Laboratory data

Ba2NaNb5O15 (at 633 nm, r42, low frequency (60 Hz)) by measurement -> Pockels coefficient 92 pm/V
Ba0.25Sr0.75Nb2O6 (at 633 nm, r13, low frequency, unclamped) by measurement -> Pockels coefficient 67 pm/V